Measured properties

[lab-measured] PuH2.70 (cubic, 300 K): unit cell = a = 5.34 Å
[lab-measured] Sm (α, hexagonal axes): unit cell = a = 3.621 Å, c = 26.25 Å
[lab-measured] UB4 (P4/mbm, UB4 type): unit cell = a = 7.075 Å, c = 3.979 Å
[lab-measured] SrZn(HPO3)2(H2O)2: unit cell = a = 7.728 Å, b = 7.967 Å, c = 7.448 Å
[lab-measured] Tb2Pb(SiS4)2 (powder): unit cell = a = 8.86 Å, c = 26.118 Å
[lab-measured] Fe2(TeO3)2(SO4)(H2O)3 (poughite): unit cell = a = 9.66 Å, b = 14.2 Å, c = 7.86 Å
[lab-measured] MgB2 (polycrystal, in situ reacted in iron-sheathed tape, along a): unit cell = a = 3.085 Å
[lab-measured] Ce3B2N4 (orthorhombic): unit cell = a = 3.565 Å
[lab-measured] Mg1.1333Fe1.8V0.0667O4 (Fd-3m, ceramic, spinel, quenched from 900 C): unit cell = a = 8.377 Å
[lab-measured] W2N (face centred cubic): unit cell = a = 4.126 Å
[lab-measured] Tm6MnGe2S14 (P63): unit cell = a = 9.65 Å, c = 5.84 Å
[lab-measured] CuPb4(SO4)O2(OH)4(H2O) (elyite): unit cell = a = 14.244 Å
[lab-measured] AgSmS2 (monoclinic AgYbS2 type): unit cell = a = 7.78 Å, b = 7.78 Å, c = 12.32 Å
[lab-measured] ZnTe: unit cell = a = 6.089 Å
[lab-measured] HgTe: unit cell = a = 6.46 Å
[lab-measured] K2Sn2S5 (monoclinic): unit cell = a = 11.1 Å, b = 7.819 Å, c = 11.543 Å
[lab-measured] CdSiAs2 (I-42d, chalcopyrite, 298 K): unit cell = a = 5.884 Å, c = 10.882 Å
[lab-measured] BC2N (cubic): unit cell = a = 3.642 Å
[lab-measured] Sr10(AsO4)4(SO4)2S2 (P63/m, apatite): unit cell = a = 10.161 Å, c = 7.411 Å
[lab-measured] ErFeMnH4.6: unit cell = a = 8.004 Å
[lab-measured] P4N4Br8 (cyclic tetramer): unit cell = a = 11.18 Å, c = 6.29 Å
[lab-measured] Mn3O4 (tetragonally distorted spinel, pseudo-cubic spinel cell, 293 K): unit cell = a = 8.136 Å, c = 9.422 Å
[lab-measured] Sc (293 K): unit cell = a = 3.31 Å, c = 5.27 Å
[lab-measured] AgGaGe5Se12 (orthorhombic γ-phase): unit cell = b = 23.773 Å